Experiments find that Tl0.5Pb0.4Ba2Ca2.8Cu3.9O11 (polycrystal, tetragonal, single Tl-O layer, n = 4, zero resistivity; metal ratios from EDX, oxygen content nominal) has a superconducting temperature of 121 K.
Experiment gives C (Fd-3m, film, diamond, heavily boron-doped, onset, approximate, CVD-grown) a superconducting temperature of 7 K.
Experiment gives ZrN (Fm-3m, B1) a superconducting temperature of 9.1 K.
Experiments find that Nb0.53Ti0.18Zr0.29 (before anneal) has a superconducting temperature of 9.1 K.
Experiments find that CuBa2Ca3Cu4O12 (Cu-1234, highest value reported, oxygen-deficient (O12-y), made under high pressure) has a superconducting temperature of 118 K.
Experiment gives NpPd5Al2 a superconducting temperature of 4.9 K.
Experiment gives Bi (film, thin film) a superconducting temperature of 6.1 K.
Experiments find that Nb3Sn (Pm-3n, A15, highest reported) has a superconducting temperature of 18 K.
Experiments find that Bi2Sr2Ca2Cu3O10 (Bi2223, nominal oxygen content) has a superconducting temperature of 110 K.
Experiments find that Nb0.75Zr0.25 has a superconducting temperature of 11 K.
Experiments find that Nb3Ge (Pm-3n, film, A15) has a superconducting temperature of 24 K.
Experiment gives Ba4C60 (Immm, body-centred orthorhombic) a superconducting temperature of 6.8 K.